## TiSi2 (orthorhombic)
Experimental results
unit cell: a = 3.62 Å, b = 13.76 Å, c = 3.6 Å

## GdAlO3 (orthorhombic)
Experimental results
unit cell: a = 5.25 Å, b = 5.302 Å, c = 7.447 Å

## NbPt3 (β, mP48)
Experimental results
unit cell: a = 5.54 Å, b = 4.87 Å, c = 27.33 Å

## Cs2KPdF6 (Fm-3m, cubic, 333 K)
Experimental results
unit cell: a = 9.06 Å

## Na2SO4 (thenardite, 298 K)
Experimental results
unit cell: a = 5.863 Å, b = 12.304 Å, c = 9.821 Å

## Ca5(CrO4)3OH (apatite)
Experimental results
unit cell: a = 9.683 Å, c = 7.01 Å

## SrCo0.5Al0.3Fe0.2O2.58 (Pm-3m, ceramic, cubic perovskite, slow cooled)
Experimental results
unit cell: a = 3.888 Å

## Al3.2Si0.8N2.8O2.2 (8H)
Experimental results
unit cell: a = 2.989 Å

## Cr5Si3 (T1 tetragonal)
Experimental results
unit cell: a = 9.188 Å, c = 4.65 Å

## Fe2O3 (R-3c, α, 900 K)
Experimental results
unit cell: a = 5.067 Å, c = 13.829 Å

## Pd(CN)2(NH3)2 (cis, monoclinic)
Experimental results
unit cell: a = 6.825 Å, b = 12.733 Å, c = 6.779 Å

## InSb (polycrystal, orthorhombic, metastable high-pressure phase quenched to 1 atm, temperature approximate, 77 K)
Experimental results
unit cell: a = 3.02 Å, b = 5.89 Å, c = 3.22 Å